UPt3 (unusual order seen only by neutrons, long-range only below 20 mK) | measured | Néel temperature 5 K
BiCr0.7Ga0.3O3 (powder, monoclinic) | measured | Néel temperature 63 K
SrYb2O4 | measured | Néel temperature 0.92 K
YMn2Si2 | measured | Néel temperature 460 K